Experimental results

## Si (for S, 1273 to 1473 K)
Experimental results
diffusion prefactor D0: 0.0059 cm²/s

## Fe (Im-3m, α (bcc), 2.0 wt% V, for V, 1273 to 1723 K)
Experimental results
diffusion prefactor D0: 3.92 cm²/s

## W (for C)
Experimental results
diffusion prefactor D0: 0.0891 cm²/s

## RbAl11O17 (P63/mmc, β-alumina, for Rb, in the basal plane, 473 to 673 K)
Experimental results
diffusion prefactor D0: 3.4e-05 cm²/s

## Co0.8Ni0.2 (polycrystal, ferromagnetic region, for Ni, 1118 to 1321 K)
Experimental results
diffusion prefactor D0: 1.66 cm²/s

## RbCl (intermediate-temperature region, for Kr, 470 to 581 K)
Experimental results
diffusion prefactor D0: 1.4e+10 cm²/s

## KBr (thermal anneal, no irradiation, for Al, 673 to 883 K)
Experimental results
diffusion prefactor D0: 5.58e-07 cm²/s

## Si (for Al, 1353 to 1648 K)
Experimental results
diffusion prefactor D0: 8 cm²/s

## Sn (body-centred tetragonal, for Sn, in the basal plane, 433 to 501 K)
Experimental results
diffusion prefactor D0: 11 cm²/s

## Ti (polycrystal, β, low-activation-energy term of two-exponential fit, for Mo, 1173 to 1923 K)
Experimental results
diffusion prefactor D0: 0.0007 cm²/s

## Be (for Be)
Experimental results
diffusion prefactor D0: 0.6 cm²/s

## Fe0.649Cr0.161Ni0.190 (fcc, for Ni)
Experimental results
diffusion prefactor D0: 1.5 cm²/s

## CuFeS2 (chalcopyrite, natural mineral, Messina, for Cu)
Experimental results
diffusion prefactor D0: 9.4e-07 cm²/s

## Ni (for H)
Experimental results
diffusion prefactor D0: 0.005 cm²/s

## Co (α, 5 atm hydrogen, for H, 673 to 823 K)
Experimental results
diffusion prefactor D0: 0.0083 cm²/s

## PbTe (1e+17 carriers per cm³, p-type, for Te)
Experimental results
diffusion prefactor D0: 2.7e-06 cm²/s

## PbS (doped 0.5 mol% Bi2S3, annealed at stoichiometric sulfur pressure, for Pb, 773 to 1073 K)
Experimental results
diffusion prefactor D0: 4.5e-06 cm²/s

## Ni0.957Co0.043 (for Co, 1486 to 1641 K)
Experimental results
diffusion prefactor D0: 0.49 cm²/s

## Cr0.201Fe0.799 (polycrystal, bcc, for Ni)
Experimental results
diffusion prefactor D0: 0.007 cm²/s

## Si (neutral-defect contribution to intrinsic diffusivity, for As)
Experimental results
diffusion prefactor D0: 0.066 cm²/s

## Co (for Co, 1377 to 1679 K)
Experimental results
diffusion prefactor D0: 0.83 cm²/s

## Mo0.24U0.76 (γ, chemical interdiffusion, for Mo)
Experimental results
diffusion prefactor D0: 0.00045 cm²/s

## GaAs (for Tm, 1073 to 1273 K)
Experimental results
diffusion prefactor D0: 2.3e-16 cm²/s

## Si (singly negative vacancy component, for P)
Experimental results
diffusion prefactor D0: 4.4 cm²/s

## Cu (interdiffusion, at 0 at.% Al, for Al, 985 to 1270 K)
Experimental results
diffusion prefactor D0: 0.131 cm²/s

## TiFeH1.03 (β, for H, 633 to 759 K)
Experimental results
diffusion prefactor D0: 0.0007 cm²/s

## NiO (for Cr, 1603 to 1853 K)
Experimental results
diffusion prefactor D0: 0.004 cm²/s

## Na (polycrystal, for K, 273 to 364 K)
Experimental results
diffusion prefactor D0: 0.08 cm²/s

## Al (for Li, 803 to 923 K)
Experimental results
diffusion prefactor D0: 0.35 cm²/s

## ZnO (for Zn, 1213 to 1298 K)
Experimental results
diffusion prefactor D0: 5 cm²/s

## Cu2O (vacancy diffusion, stated for up to 200 °C, for Cu)
Experimental results
diffusion prefactor D0: 0.2 cm²/s

## K (self-diffusion, for K)
Experimental results
diffusion prefactor D0: 0.16 cm²/s